Reported measurements

compound & method & density [g/cm³] \\
\hline
C (carbon whiskers) & experiment & 2.3 \\
Mo2C (X-ray (theoretical) density) & experiment & 9.2 \\
Al23CuFe4 (Cmcm, orthorhombic) & experiment & 3.45 \\
K2HgSnSe4 (tetragonal, X-ray density) & experiment & 5.237 \\